Laboratory data

formula	superconducting temperature (lab-measured) [K]
Mo0.32Re0.68 (film, approximate (almost 15), sputtered, film contains A15 phase)	15
Bi0.26Tl0.74 (cubic, disordered)	4.4
Bi1.75Pb0.25Sr2Ca2Cu3O10 (ceramic, 2223, zero resistance, nominal composition, minor 2212 and 2201 phases)	105
YBa2Cu3O7 (film, in situ film on SrTiO3, grown at 830 C)	94
Gd0.8Th0.2FeAsO (P4/nmm, 1111)	56.3
WS2 (2M)	8.8
Fe3Sc2Si5 (Fe3Sc2Si5 type, tP40)	4.52
Sc5Ir4Si10 (P4/mbm, Sc5Co4Si10 type, approximate)	8.5
Ba0.62K0.38BiO3 (perovskite, maximum of the solid solution)	30
Bi2Sr2CaCu2O8 (nominal composition)	84
Nb0.76Sn0.24 (Pm-3n, A15)	18.1
PrRu4Sb12 (filled skutterudite, zero field)	1.1
TlBa2Ca3Cu4O11 (Tl-1234, highest reported, optimized doping, nominal oxygen content)	127
NbN (wires)	16.1
Ba4Y2Cu8O16 (248, optimal value, undoped)	81
NbC0.881 (cubic)	4.2
Ir0.1Zr0.9	5.5
YS (Fm-3m, NaCl type)	1.9
(Pb0.5Cu0.5)(Sr0.8975Eu0.1025)2(Eu0.75Ce0.25)2Cu2O9.23 (ceramic, (Pb/Cu)-1222, onset, as sintered)	24
Nb2Ir (Pm-3n, A15, off-stoichiometric A15, excess Ir on Nb sites)	2
YBa2Cu3O7 (optimally doped, oxygen content 7-delta)	93
Tl2Ba2Ca2Cu3O10 (polycrystal, Tl-2223, nominal formula)	118
Ti0.647Nb0.303Mo0.05 (annealed 1300 C, cold rolled)	8.2
Ir5Th (D2_d)	3.93
Bi2Sr2CaCu2O8.154 (ceramic, tetragonal, onset, sintered in N2)	87
BaPt4Ge12 (Im-3, filled skutterudite)	4.98
In0.8Tl0.2	3.223
TiO	1.28
Mo0.5Tc0.5	14.3
LaC2 (approximate)	1.6
Rb2CsC60 (fcc, generally onset of transition)	31.3
Nb3Sn (Pm-3n, A15, zero field)	18.7